Values from experiment

By experiment, one obtains for KMg3AlSi3O10(OH)2 (phlogopite, along perpendicular to (001)) a linear thermal expansion coefficient of 14.9 10⁻⁶/K.
Measurements on Ba5(PO4)3F (apatite, along a, 300 to 1123 K) yield a linear thermal expansion coefficient of 13.5 10⁻⁶/K.
Measurements on SiO2 (α-cristobalite, 293 to 373 K) yield a linear thermal expansion coefficient of 12.5 10⁻⁶/K.
By experiment, one obtains for UN (Fm-3m, NaCl type, 290 to 1870 K) a linear thermal expansion coefficient of 9.9 10⁻⁶/K.